Reported measurements

## Ge4Sb2Se7 (incongruent)
Measured results
melting point: 463 °C

## Cu (electrolytic (ETP) copper, approximate)
Measured results
melting point: 1080 °C

## Cd3As2
Measured results
melting point: 721 °C

## Ce2O3 (hexagonal rare-earth sesquioxide)
Measured results
melting point: 2210 °C